Experimental results

formula & method & core-level binding energy [eV] \\
\hline
Ca (2p3/2, for Ca) & experiment & 345.9 \\
Ni(OH)2 (β, 2p1/2, flakes coated with amorphous VOx, for Ni) & experiment & 873.18 \\
Rh (3d5/2, for Rh) & experiment & 307.1 \\
CeO2 (Ce 5p, for Ce) & experiment & 18 \\
Se (3d3/2, relative to valence band top, for Se) & experiment & 55.47 \\
Ag (Ag 3d5/2, for Ag) & experiment & 368.3 \\
K2TaF7 (powder, 2p3/2, relative to vacuum, charging-corrected with C 1s = 290.0 eV, for K) & experiment & 298.2 \\
CsF (5s1/2, for Cs) & experiment & 25.4 \\